When Ni2GeO4 (cubic) is measured, the unit cell is a = 8.216 Å.
When Th0.925Tm0.075O1.9625 (Fm-3m, fluorite, 1368 K) is measured, the unit cell is a = 5.646 Å.
Researchers measured (NH3)K3C60 (face-centred orthorhombic) and found that its unit cell is a = 14.917 Å, b = 14.971 Å, c = 13.692 Å.
Researchers measured LiGaO2 (R-3m, α, trigonal) and found that its unit cell is a = 2.911 Å, c = 14.47 Å.
When Na2SrGeS4 (trigonal) is measured, the unit cell is a = 23.543 Å, c = 6.946 Å.
Researchers measured LaGaO3 (orthorhombic perovskite) and found that its unit cell is a = 5.482 Å, b = 5.526 Å, c = 7.78 Å.
Researchers measured Th3Bi4 (I-43d, D7_3) and found that its unit cell is a = 9.559 Å.
Researchers measured Sr10(PO4)4(GeO4)2 (P63/m, apatite) and found that its unit cell is a = 9.827 Å, c = 7.34 Å.
When V2GaC (MAX phase) is measured, the unit cell is a = 2.93 Å, c = 12.84 Å.
Researchers measured Ho (hexagonal) and found that its unit cell is a = 3.58 Å.
When FeBe2 (P63/mmc, C14) is measured, the unit cell is a = 4.22 Å, c = 6.84 Å.
Researchers measured K2MgCa2(SO4)4(H2O)2 (polyhalite) and found that its unit cell is a = 6.95 Å, b = 8.89 Å, c = 6.95 Å.
Researchers measured MoNiP (P-62m, ordered Fe2P (C22) type) and found that its unit cell is a = 5.861 Å, c = 3.704 Å.
When MoO3 (orthorhombic) is measured, the unit cell is a = 3.928 Å, b = 13.968 Å, c = 3.667 Å.
Researchers measured DyFeO3 (Pbnm setting) and found that its unit cell is a = 5.302 Å, b = 5.598 Å, c = 7.623 Å.
When MgHg2 (I4/mmm, MoSi2 type) is measured, the unit cell is a = 3.84 Å.
Researchers measured CaFe12(OH)12(H2O)4(PO4)8 (dufrenite) and found that its unit cell is a = 25.84 Å, b = 5.126 Å, c = 13.78 Å.
When Cu9NiSn3 (F-43m, Cu41Sn11 type) is measured, the unit cell is a = 18.011 Å.
Researchers measured RuSb2 (loellingite, 298 K) and found that its unit cell is a = 5.952 Å.
Researchers measured Mn2Ru0.48Ga (film, L2_1, cubic, out-of-plane parameter, film on MgO (001)) and found that its unit cell is a = 6.003 Å.
When Na2CoCrF7 (monoclinic weberite type (Z = 16), 298 K) is measured, the unit cell is a = 12.591 Å, b = 7.326 Å, c = 24.449 Å.
When U3Ni3Sn4 (I-43d, polycrystal, Y3Au3Sb4 type) is measured, the unit cell is a = 9.38 Å.
When Tb4(SiS4)3 (monoclinic) is measured, the unit cell is a = 9.836 Å, b = 10.964 Å, c = 16.391 Å.
Researchers measured Pr2NCl3 and found that its unit cell is a = 13.53 Å, b = 6.85 Å, c = 6.11 Å.